Measured properties

Researchers measured Xe (Fm-3m, fcc, low-temperature limit, calorimetric) and found that its Debye temperature is 64 K.
When Eu3Fe5O12 (Ia-3d, garnet, elastic) is measured, the Debye temperature is 499 K.
When Zr (low-temperature limit, calorimetric) is measured, the Debye temperature is 290 K.
When Mg2SiO4 (Pnma, forsterite, low-temperature limit, calorimetric) is measured, the Debye temperature is 768 K.
Researchers measured KCl (from heat capacity at T via T^3 law, calorimetric, 4 K) and found that its Debye temperature is 236 K.
When GdMnO3 (Pnma, orthorhombic, 300 K) is measured, the Debye temperature is 474 K.
Researchers measured Ta (high-temperature value, from half the Debye temperature up to it, calorimetric) and found that its Debye temperature is 230 K.
Researchers measured TiN (calorimetric) and found that its Debye temperature is 740 K.
Researchers measured Co (very uncertain, magnetic specific heat hard to separate, calorimetric) and found that its Debye temperature is 385 K.
When Pb (Debye fit to heat capacity at T near Debye temperature, calorimetric) is measured, the Debye temperature is 88 K.
Researchers measured ZrRu2Zn20 (Fd-3m, calorimetric) and found that its Debye temperature is 308 K.
Researchers measured Au and found that its Debye temperature is 167 K.
Researchers measured NaCl (from low-temperature specific heat, calorimetric) and found that its Debye temperature is 321 K.
Researchers measured Mo2BC (polycrystal, orthorhombic, computed per mole of Mo atoms, not per all atoms, calorimetric) and found that its Debye temperature is 529 K.
Researchers measured Pd and found that its Debye temperature is 275 K.
Researchers measured Rb (Im-3m, bcc) and found that its Debye temperature is 54 K.
When Si (Fd-3m, diamond) is measured, the Debye temperature is 550 K.
When La (Fm-3m, β, face-centered cubic) is measured, the Debye temperature is 146 K.
Researchers measured Sn (gray, low-temperature limit, calorimetric) and found that its Debye temperature is 212 K.
When Cd (elastic) is measured, the Debye temperature is 212 K.
When Ti0.2Ta0.8S2 (from T^3 term, counting one atom per mole, calorimetric) is measured, the Debye temperature is 161 K.
Researchers measured Ce1.5Nd1.5Al (polycrystal, hexagonal, approximate, fit up to 20 K with magnon term, calorimetric) and found that its Debye temperature is 180 K.
When Pd (measured at about half the Debye temperature) is measured, the Debye temperature is 274 K.
Researchers measured CaF2 (from room-temperature elastic constants, elastic, 298 K) and found that its Debye temperature is 499 K.
Researchers measured KF (from low-temperature T^3 dependence, calorimetric) and found that its Debye temperature is 336 K.
Researchers measured InP (F-43m, sphalerite, 300 K) and found that its Debye temperature is 304 K.
Researchers measured HgTe and found that its Debye temperature is 147.5 K.
Researchers measured Tl (fitted from about one third of Debye temperature up to it, resistivity) and found that its Debye temperature is 140 K.
When La (approximate value) is measured, the Debye temperature is 132 K.
Researchers measured Cs (low-temperature limit, calorimetric) and found that its Debye temperature is 39 K.
Researchers measured LiNbO3 (approximate; same value from elastic constants, calorimetric) and found that its Debye temperature is 560 K.
Researchers measured Ni74.75Al25.25 (Pm-3m, Cu3Au type, from fit over 10 to 15 K, calorimetric) and found that its Debye temperature is 462 K.